Measured properties

[measured] LiTaO3 (298 K): elastic constant C33 = 280 GPa
[measured] SiO2 (β-quartz): elastic constant C33 = 110 GPa
[measured] Ag3AsS3 (proustite): elastic constant C33 = 37 GPa
[measured] SiO2 (α-quartz): elastic constant C33 = 107 GPa
[measured] MgSiO3 (enstatite, orthorhombic pyroxene, 298 K): elastic constant C33 = 214 GPa
[measured] Al2O3 (500 K): elastic constant C33 = 492 GPa
[measured] La3Ga5.5Nb0.5O14 (langasite type): elastic constant C33 = 265 GPa
[measured] AlN (wurtzite): elastic constant C33 = 395 GPa
[measured] ZnO (Li-doped, high resistivity, 800 C annealed): elastic constant C33 = 211 GPa
[measured] Ti (hexagonal): elastic constant C33 = 180 GPa
[measured] Be (P63/mmc, hcp, 298 K): elastic constant C33 = 336 GPa
[measured] CdSe (hexagonal, constant electric field): elastic constant C33 = 84 GPa
[measured] AlN: elastic constant C33 = 388 GPa
[measured] Mg0.8Fe0.2SiO3 (orthorhombic pyroxene, 298 K): elastic constant C33 = 210 GPa
[measured] Be (P63/mmc, hcp, 298 K): elastic constant C33 = 354 GPa
[measured] MnF2 (P42/mnm, rutile): elastic constant C33 = 163 GPa
[measured] SiO2 (α-quartz, constant electric field, 298 K): elastic constant C33 = 107 GPa
[measured] ZnO (P63mc, film, wurtzite): elastic constant C33 = 208 GPa
[measured] Mg2GeO4 (olivine, 298 K): elastic constant C33 = 217 GPa
[measured] Re (hexagonal, 293 K): elastic constant C33 = 717 GPa
[measured] ZnO (hexagonal): elastic constant C33 = 210 GPa
[measured] Hf (P63/mmc, α, hcp, adiabatic, 298 K): elastic constant C33 = 197 GPa
[measured] Nd (dhcp): elastic constant C33 = 61 GPa
[measured] CaWO4 (tetragonal, 293 K): elastic constant C33 = 128 GPa
[measured] FeCl3C6.87 (stage 1 graphite intercalation compound, from HOPG): elastic constant C33 = 16 GPa
[measured] Sc (hcp, 298 K): elastic constant C33 = 107 GPa
[measured] CaCO3 (R-3c, calcite, 300 K): elastic constant C33 = 86 GPa
[measured] SiO2 (stishovite, 298 K): elastic constant C33 = 776 GPa
[measured] SiO2 (β-quartz, 873 K): elastic constant C33 = 107 GPa
[measured] Si3N4 (β): elastic constant C33 = 574 GPa
[measured] SbSI (paraelectric phase I, listed as constant-D stiffness, paraelectric phase, 295 K): elastic constant C33 = 50 GPa
[measured] Mg0.845Fe0.155SiO3 (bronzite (orthopyroxene), 84.5 percent MgSiO3): elastic constant C33 = 206 GPa